Experiment gives La (P63/mmc, double hexagonal, 298 K) a density of 6.166 g/cm³.
Experiments find that Cs0.46Sn2.46Bi11.54Se20 (monoclinic, calculated from lattice parameters) has a density of 7.106 g/cm³.
Experiments find that CoCl2 (R-3m, C19) has a density of 3.367 g/cm³.
Experiments find that Al2O(SiO4) (Pnnm, andalusite) has a density of 3.2 g/cm³.
Experiments find that CaBr2 (Eu-doped) has a density of 3.35 g/cm³.
Experiment gives BaCrO4 (293 K) a density of 4.498 g/cm³.
Experiment gives NaClO4 (anhydrous) a density of 2.53 g/cm³.
Experiment gives Zn (hcp) a density of 7.13 g/cm³.
Experiment gives Rh2Ge (Pnma, PbCl2 type) a density of 11.4 g/cm³.
Experiment gives Cu2BaSnSe4 (orthorhombic, calculated from X-ray cell) a density of 5.555 g/cm³.
Experiment gives K (initial density of shock-compression samples) a density of 0.86 g/cm³.
Experiments find that Na2CaFe5Al2Si6O22(OH)2 (taramite) has a density of 3.5 g/cm³.
Experiment gives Pu (δ', body-centred tetragonal, X-ray density for Pu atomic weight 244, 738 K) a density of 16.346 g/cm³.
Experiments find that CaF2 has a density of 3.16 g/cm³.
Experiment gives Rb2Mn(SO4)2(H2O)6 (293 K) a density of 2.459 g/cm³.
Experiments find that Sr6Al2Sb6 (orthorhombic, X-ray density) has a density of 4.58 g/cm³.